## CaSb10O10S6 (C2/c, at 486 nm, sarabauite, R1, polished section)
Experimental results
reflectance: 20.1 %

## Cr (at 500 nm, bcc)
Experimental results
reflectance: 70 %

## AgBr (at 63000 nm, residual-ray band)
Experimental results
reflectance: 4.3 %

## MnO(OH) (P21/c, at 650 nm, manganite, γ, maximum over polarisation)
Experimental results
reflectance: 20.2 %

## Fe2O3 (maghemite)
Experimental results
reflectance: 25 %

## Ir (at 600 nm, native iridium, cubic, natural mineral, mean, may contain Os, Ru, Pt)
Experimental results
reflectance: 71.6 %

## Pd6SnTe2 (I4/mmm, at 589 nm, kojonenite, natural grain, Ro, in the basal plane)
Experimental results
reflectance: 61 %

## Mo (at 600 nm)
Experimental results
reflectance: 56.5 %